Measured properties

BeCl2(H2O)4.5 (monoclinic) | experimental | density 1.58 g/cm³